{"formula": "CdGa2S4 (photoelectric measurements)", "source": "experimental", "band gap [eV]": 3.44}
{"formula": "NiO (Fm-3m, rocksalt, photoemission and X-ray BIS)", "source": "experimental", "band gap [eV]": 4.3}
{"formula": "SnO2 (P42/mnm, tetragonal)", "source": "experimental", "band gap [eV]": 3.54}
{"formula": "ZnSiAs2 (I-42d, chalcopyrite)", "source": "experimental", "band gap [eV]": 1.6}
{"formula": "KSb", "source": "experimental", "band gap [eV]": 0.82}
{"formula": "CdGa2S4 (I-4, photoconductivity response)", "source": "experimental", "band gap [eV]": 3.54}
{"formula": "Ga0.525In0.475P (film, direct, spontaneously ordered (along [111]), PL peak energy, photoluminescence peak, 298 K)", "source": "experimental", "band gap [eV]": 1.86}
{"formula": "AgGaS2 (I-42d, chalcopyrite, 298 K)", "source": "experimental", "band gap [eV]": 2.7}
{"formula": "GaAs0.8894N0.0106Sb0.1 (film, direct, E0 transition, spectroscopic ellipsometry)", "source": "experimental", "band gap [eV]": 1.18}
{"formula": "GaAs (F-43m, zincblende, intrinsic)", "source": "experimental", "band gap [eV]": 1.51}
{"formula": "ZnS (P63mc, wurtzite)", "source": "experimental", "band gap [eV]": 3.74}
{"formula": "LiCl (approximate)", "source": "experimental", "band gap [eV]": 9.5}
{"formula": "ZnS (Ag-activated phosphor)", "source": "experimental", "band gap [eV]": 3.8}
{"formula": "C (Fd-3m, diamond, 300 K)", "source": "experimental", "band gap [eV]": 5.43}
{"formula": "AgO (monoclinic)", "source": "experimental", "band gap [eV]": 0.7}
{"formula": "Cu2CdSiS4 (Pmn21, wurtz-stannite, indirect, 300 K)", "source": "experimental", "band gap [eV]": 2.45}
{"formula": "BaGe2 (orthorhombic)", "source": "experimental", "band gap [eV]": 1.0}
{"formula": "InP (intrinsic, 300 K)", "source": "experimental", "band gap [eV]": 1.27}
{"formula": "Na3Sb (hexagonal, n-type photocathode)", "source": "experimental", "band gap [eV]": 1.1}
{"formula": "Sc2O3 (approximate)", "source": "experimental", "band gap [eV]": 6.0}
{"formula": "InAs (low temperature)", "source": "experimental", "band gap [eV]": 0.42}
{"formula": "GaN (hexagonal, 298 K)", "source": "experimental", "band gap [eV]": 3.44}
{"formula": "InSb (direct, 298 K)", "source": "experimental", "band gap [eV]": 0.17}
{"formula": "Bi2S3 (film, indirect, polycrystalline anodic film, photocurrent spectroscopy)", "source": "experimental", "band gap [eV]": 1.25}